- InN (P63mc, wurtzite, 200 K): electron mobility (measured) 4000 cm²/(V s)
- KBr (zone-refined, highest value, at unspecified low temperature): electron mobility (measured) 130000 cm²/(V s)
- InSb (n-type, compensated, ND-NA = 1.9e14 cm-3, 30 K): electron mobility (measured) 480000 cm²/(V s)
- GaAs (film, semi-insulating, MBE grown at 420 C, annealed at 590 C, Hall, 298 K): electron mobility (measured) 4800 cm²/(V s)
- In2O3 (film, 6.5e+20 carriers per cm³, Sn-doped, 5 wt% SnO2 target, on polycarbonate): electron mobility (measured) 38 cm²/(V s)
- C (Fd-3m, film, diamond, n-type, homoepitaxial CVD, 6e18 cm-3 phosphorus donors, Hall, 298 K): electron mobility (measured) 70 cm²/(V s)
- SnO2 (film, 2.1e+20 carriers per cm³, F-doped, textured, U-type): electron mobility (measured) 37 cm²/(V s)
- InAs (1.5e+17 carriers per cm³, 77 K): electron mobility (measured) 24100 cm²/(V s)
- GaAs (film, 6e+15 carriers per cm³, n-type epitaxial layer, compensated by carbon acceptors, 77 K): electron mobility (measured) 16000 cm²/(V s)
- ZnO (film, 3.9e+18 carriers per cm³, n-type, undoped, sputtered on sapphire, c-axis oriented, Hall): electron mobility (measured) 43 cm²/(V s)
- Mg2Ge (Fm-3m, 77 K): electron mobility (measured) 4340 cm²/(V s)
- ZnO (P63mc, film, 3.1e+19 carriers per cm³, wurtzite, Al-doped): electron mobility (measured) 29 cm²/(V s)
- InP (film, epitaxial on GaAs:Cr, carrier density above 1e16 cm-3): electron mobility (measured) 3100 cm²/(V s)
- Fe0.995Pt0.005Si2 (Cmce, polycrystal, 2.7e+20 carriers per cm³, β, n-type, sintered, about 95% dense, Hall, 300 K): electron mobility (measured) 0.89 cm²/(V s)
- Si (lattice mobility, intrinsic material, drift, 300 K): electron mobility (measured) 1350 cm²/(V s)
- GaN (film, 6.3e+16 carriers per cm³, n-type, HVPE film on sapphire, Hall, 300 K): electron mobility (measured) 921 cm²/(V s)
- Si (low doping, 298 K): electron mobility (measured) 1360 cm²/(V s)
- GaAs (film, 5e+14 carriers per cm³, n-type low-pressure MOVPE epilayer, 77 K): electron mobility (measured) 125000 cm²/(V s)
- In2O3 (film, 2e+21 carriers per cm³, Sn-doped (ITO)): electron mobility (measured) 27 cm²/(V s)
- SiC (3.5e+17 carriers per cm³, 6H + 15R, n-type, intergrown 6H and 15R polytypes, Hall, 293 K): electron mobility (measured) 200 cm²/(V s)
- GaAs (doping 1e17 cm-3, drift, 300 K): electron mobility (measured) 4000 cm²/(V s)
- Xe (solid, low-field, 161 K): electron mobility (measured) 4500 cm²/(V s)
- GaN (film, 2.2e+18 carriers per cm³, n-type, Si-doped, optical mobility, assumed mass 0.23, layers of laser structure): electron mobility (measured) 184 cm²/(V s)
- SiC (P63mc, 1e+16 carriers per cm³, 6H, n-type, carriers is donor density, along c, 300 K): electron mobility (measured) 60 cm²/(V s)
- In2O3 (film, 4.1e+20 carriers per cm³, Mo-doped, sputtered on glass at 290 C): electron mobility (measured) 80 cm²/(V s)
- ZnS (F-43m, sphalerite, 298 K): electron mobility (measured) 180 cm²/(V s)
- InAs (1e+16 carriers per cm³, n-type, 300 K): electron mobility (measured) 33000 cm²/(V s)
- In0.53Ga0.47As (film, 2.2e+16 carriers per cm³, not intentionally doped, n-type, LPE on semi-insulating InP, Hall, 77 K): electron mobility (measured) 15900 cm²/(V s)
- GaAs (film, 2e+14 carriers per cm³, n-type, undoped MO-VPE layer, 77 K): electron mobility (measured) 88000 cm²/(V s)
- Sn (grey, approximate): electron mobility (measured) 2000 cm²/(V s)
- TlSe (298 K): electron mobility (measured) 30 cm²/(V s)
- GaN (P63mc, wurtzite, 298 K): electron mobility (measured) 1500 cm²/(V s)